Measured properties

formula, source, pressure derivative of the bulk modulus
PbO, experimental, 7